Experimental results

Pt (film, microstrip) | lab-measured | Young's modulus 169 GPa
GeO2 (P42/mnm, tetragonal, isotropic average) | lab-measured | Young's modulus 378 GPa
Al6Si2O13 (mullite, packaging-grade ceramic) | lab-measured | Young's modulus 175 GPa
Cd | lab-measured | Young's modulus 68.3 GPa